Laboratory data

## CaPb2TeO6 (monoclinic, X-ray density)
Experimental results
density: 7.888 g/cm³

## CaB2O4 (IV, high-pressure form)
Experimental results
density: 3.426 g/cm³

## KNaCO3(H2O)6
Experimental results
density: 1.61 g/cm³

## UO3 (hexagonal)
Experimental results
density: 8.34 g/cm³

## Mg(NO3)2(H2O)6 (P21/c, nitromagnesite)
Experimental results
density: 1.64 g/cm³

## VO (cubic, 298 K)
Experimental results
density: 5.55 g/cm³

## KAl2(PO4)2OH(H2O)4 (minyulite)
Experimental results
density: 2.45 g/cm³

## Al2O3 (fibre, printed as specific gravity)
Experimental results
density: 3.95 g/cm³

## Ca3N2 (cubic)
Experimental results
density: 2.64 g/cm³

## Ag2CdGeS4 (orthorhombic, calculated from X-ray cell)
Experimental results
density: 4.8334 g/cm³

## Na2TiF6 (P-3m1, hexagonal)
Experimental results
density: 2.78 g/cm³

## Ca3(PO4)2 (whitlockite, at STP)
Experimental results
density: 3.1 g/cm³

## Ge6Sn6Sb2Te15 (cubic, quenched metastable high-temperature phase)
Experimental results
density: 6.35 g/cm³

## BaCuSi4O10 (P4/ncc, effenbergerite, X-ray density)
Experimental results
density: 3.52 g/cm³

## Ti5Si3 (hexagonal, X-ray density)
Experimental results
density: 4.32 g/cm³

## Tb2(SO4)3(H2O)8 (monoclinic)
Experimental results
density: 3.06 g/cm³

## BaH2 (Pnma, orthorhombic)
Experimental results
density: 4.156 g/cm³

## Al2Th3 (P4/mbm, powder, tetragonal, X-ray density)
Experimental results
density: 9.02 g/cm³

## Na2SrSiS4 (trigonal, calculated from lattice parameters)
Experimental results
density: 2.638 g/cm³

## Ca(NO3)2(H2O)4 (nitrocalcite)
Experimental results
density: 1.9 g/cm³

## Al7(BO3)(SiO4)3O3 (dumortierite, printed as specific gravity)
Experimental results
density: 3.35 g/cm³

## S (orthorhombic, mineral specific gravity)
Experimental results
density: 2 g/cm³

## Pb5Sb8S17 (plagionite)
Experimental results
density: 5.54 g/cm³

## KAlSi3O8 (microcline, approximate)
Experimental results
density: 2.54 g/cm³

## Se4N4 (C2/c, monoclinic)
Experimental results
density: 4.2 g/cm³

## Ni (99.9% Ni)
Experimental results
density: 8.9 g/cm³

## Li (initial density of shock-wave samples)
Experimental results
density: 0.534 g/cm³

## Ca1.5Mn0.5SiO3(OH)2 (Pbca, poldervaartite, calculated from unit cell)
Experimental results
density: 2.9 g/cm³

## ZnSnP2 (I-42d, chalcopyrite, 298 K)
Experimental results
density: 4.52 g/cm³

## Mg (923 K)
Experimental results
density: 1.6468 g/cm³

## Ce3S4
Experimental results
density: 5.67 g/cm³

## NaNH4HPO4(H2O)4 (given as specific gravity)
Experimental results
density: 1.574 g/cm³